As measured, K8Nb7P7O39 (P-1, shortest at Nb1 site, average structure of modulated phase, for Nb-O, 293 K) is found to have a bond length of 1.767 Å.
As measured, ErBa2Cu3O6.99 (Pmmm, orthorhombic, Er-O(2), for Er-O) is found to have a bond length of 2.373 Å.
As measured, NiSSb (P213, ullmannite, for S-Sb) is found to have a bond length of 2.39 Å.
As measured, (As2O2)(SO4) (terminal oxygen, for S-O) is found to have a bond length of 1.44 Å.
As measured, Li (P63/mmc, hcp, for Li-Li, 78 K) is found to have a bond length of 3.103 Å.
As measured, La2NiO4 (apical oxygen, approximate, for La-O, along c) is found to have a bond length of 2.36 Å.
As (α, hR2, for As-As, 298 K) was studied experimentally, and its bond length equals 2.517 Å.
Ca2SiB5O9(OH)5 (P21/c, howlite, shortest Ca-O, for Ca-O) was studied experimentally, and its bond length equals 2.34 Å.
As measured, Ru (P63/mmc, A3 (hexagonal closest-packed), for Ru-Ru) is found to have a bond length of 2.645 Å.
TiC (NaCl type, for Ti-C) was studied experimentally, and its bond length equals 2.16 Å.
CaMgSi2O6 (diopside, average over the polyhedron, for Mg-O) was studied experimentally, and its bond length equals 2.08 Å.
As measured, Rh3Te2 (shortest of several distances, for Rh-Te) is found to have a bond length of 2.61 Å.